Q: What saturation moment per atom has been measured for Gd (α, ferromagnetic moment near 0 K, along 30 deg to c)?
A: 7.63 μB.

Task: give the experimental result for MgFe2O4 (Fd-3m, spinel, depends on quenching temperature).
Answer: saturation moment per atom 0.157 μB

Q: What saturation moment per atom has been measured for Cr0.5Fe0.5Ge4 (powder, pseudo-tetragonal, beta-NiHg4-related, extrapolated to 0 K)?
A: 0.014 μB.

Q: What saturation moment per atom has been measured for HoRh2 (Fd-3m, cubic Laves)?
A: 2.58 μB.

Task: give the experimental result for Rh2NiSn (Fm-3m, L2_1 Heusler, in 66 kOe field, 4.2 K).
Answer: saturation moment per atom 0.15 μB

Q: What saturation moment per atom has been measured for Y0.33Fe0.67 (amorphous, film, evaporated film, no well-defined magnetic transition)?
A: 0.13 μB.

Task: give the experimental result for Co2FeSi.
Answer: saturation moment per atom 1.49 μB

Task: give the experimental result for Fe0.751Al0.249 (extrapolated to 0 K).
Answer: saturation moment per atom 1.29 μB

Q: What saturation moment per atom has been measured for Cr0.2Ni0.7Fe2.1O4 (from saturation magnetisation at 10 K, 10 K)?
A: 0.3334 μB.

Q: What saturation moment per atom has been measured for Y3Fe4.6Ni0.4O11.6F0.4 (Ia-3d, garnet, 0 K)?
A: 0.29 μB.

Q: What saturation moment per atom has been measured for Ni0.6Zn0.4Fe2O4 (spinel)?
A: 0.686 μB.

Q: What saturation moment per atom has been measured for Fe (film, fct (tetragonally distorted fcc), approximate; ultrathin epitaxial film below 4 monolayers on Cu(100))?
A: 2.5 μB.